Measured properties

Al2Si2O5(OH)4 (kaolinite) by measurement -> density 2.594 g/cm³